{"formula": "LiNi0.8Co0.07Mn0.1Fe0.03O2 (R-3m, powder, α-NaFeO2 type)", "source": "experimental", "unit cell": "a = 2.883 Å, c = 14.196 Å"}
{"formula": "Rh0.33Re0.67 (P63/mmc, powder, hcp, crystallites 11-12.5 nm, formed at 340 C, adjusted to room temperature, 298 K)", "source": "experimental", "unit cell": "a = 2.759 Å, c = 4.422 Å"}
{"formula": "Fe2O3 (film, tetragonal)", "source": "experimental", "unit cell": "a = 8.33 Å, c = 24.99 Å"}
{"formula": "XeF2 (I4/mmm, tetragonal I4/mmm)", "source": "experimental", "unit cell": "a = 4.315 Å, c = 6.99 Å"}